Experimental results

Ag by measurement -> work function 4.3 eV